Reported measurements

Ni (approximate value, for Ni) by measurement -> activation energy of diffusion 280 kJ/mol
Ta (for S, 1970 to 2100 K) by measurement -> activation energy of diffusion 293 kJ/mol
Fe (Im-3m, polycrystal, α, paramagnetic, for V, 1058 to 1172 K) by measurement -> activation energy of diffusion 274 kJ/mol
InSb (for Fe, 700 to 780 K) by measurement -> activation energy of diffusion 24.2 kJ/mol
NiCr2O4 (polycrystal, for O, 1473 to 1823 K) by measurement -> activation energy of diffusion 273.4 kJ/mol
MgO (for O) by measurement -> activation energy of diffusion 460.5 kJ/mol
Pb0.657Tl0.343 (for Pb, 480 to 596 K) by measurement -> activation energy of diffusion 102.7 kJ/mol
Mg (for Ag, in the basal plane, 752 to 913 K) by measurement -> activation energy of diffusion 148 kJ/mol
NdFe11Ti (powder, for N) by measurement -> activation energy of diffusion 158 kJ/mol
Al (for He, 573 to 823 K) by measurement -> activation energy of diffusion 130 kJ/mol
Fe0.9016Mn0.0984 (polycrystal, fcc, for Ni) by measurement -> activation energy of diffusion 267.5 kJ/mol
U (γ, chemical diffusion, up to solubility limit, for Ce, 1073 to 1273 K) by measurement -> activation energy of diffusion 278 kJ/mol
Si (applied at 1127 C, for B) by measurement -> activation energy of diffusion 333.8 kJ/mol
Mg (for Sb, along c, 781 to 896 K) by measurement -> activation energy of diffusion 137.3 kJ/mol
Al0.9787Zn0.0213 (polycrystal, for Zn, 673 to 837 K) by measurement -> activation energy of diffusion 119.4 kJ/mol
MgAl2O4 (for Cr, 1673 to 1923 K) by measurement -> activation energy of diffusion 337 kJ/mol
Cu0.13Ni0.87 (polycrystal, for Cu, 1323 to 1633 K) by measurement -> activation energy of diffusion 263.8 kJ/mol
Al (dilute, for Ni) by measurement -> activation energy of diffusion 146 kJ/mol
Al0.9995Si0.0005 (polycrystal, for Zn, 673 to 837 K) by measurement -> activation energy of diffusion 118.2 kJ/mol
KCl (for K, 860 to 1020 K) by measurement -> activation energy of diffusion 76 kJ/mol
Al (lattice self-diffusion, for Al) by measurement -> activation energy of diffusion 142 kJ/mol
Fe (γ, for C) by measurement -> activation energy of diffusion 140 kJ/mol
Nb (chemical diffusion, dilute solute, for C, 1873 to 2373 K) by measurement -> activation energy of diffusion 159.1 kJ/mol
Cr2O3 (R-3c, eskolaite, nominally dry, for O) by measurement -> activation energy of diffusion 423 kJ/mol